Measurements on Cu (hard-drawn conductor copper, 293 K) yield a resistivity of 1.777 μΩ cm.

Measurements on C (graphite, pure graphite, given as conductivity, in the basal plane, 298 K) yield a resistivity of 40 μΩ cm.

Measurements on Ag0.297Pd0.703 (polycrystal, 350 K) yield a resistivity of 41.3 μΩ cm.

Measurements on W (ideally pure element, intrinsic part, 200 K) yield a resistivity of 3.22 μΩ cm.

By experiment, one obtains for Fe (99.95 wt% Fe ingot) a resistivity of 10 μΩ cm.

Measurements on Ce (Fm-3m, fcc, 293 K) yield a resistivity of 78 μΩ cm.

Measurements on Ni (293 K) yield a resistivity of 7.24 μΩ cm.

Measurements on RuO2 (bulk, 298 K) yield a resistivity of 35 μΩ cm.

By experiment, one obtains for Au (bulk value) a resistivity of 2.4 μΩ cm.

By experiment, one obtains for Au0.1880Pd0.8120 (350 K) a resistivity of 23.35 μΩ cm.

By experiment, one obtains for Al (273 K) a resistivity of 2.53 μΩ cm.

By experiment, one obtains for Fe0.924Si0.076 (nominal 4% Si by weight) a resistivity of 60 μΩ cm.

By experiment, one obtains for Ni (fcc, 293 K) a resistivity of 7 μΩ cm.

Measurements on Fe (commercially pure (Armco or Norway) iron, approximate average) yield a resistivity of 10.7 μΩ cm.

Measurements on Fe (298 K) yield a resistivity of 9.872 μΩ cm.

By experiment, one obtains for Mg2Cu (printed as conductivity, 298 K) a resistivity of 11.9 μΩ cm.

By experiment, one obtains for Ti (P63/mmc, hcp, 273 K) a resistivity of 43 μΩ cm.

By experiment, one obtains for TaC (face-centred cubic) a resistivity of 25 μΩ cm.

By experiment, one obtains for Ni (813 K) a resistivity of 40.4 μΩ cm.

By experiment, one obtains for Ce (fcc, 291 K) a resistivity of 74 μΩ cm.

By experiment, one obtains for TiN (298 K) a resistivity of 22 μΩ cm.

By experiment, one obtains for In (solid at melting point, 427 K) a resistivity of 15.2 μΩ cm.

By experiment, one obtains for Fe74Si16.5Al9.5 (film, approximate value) a resistivity of 50 μΩ cm.

By experiment, one obtains for W (293 K) a resistivity of 5.47 μΩ cm.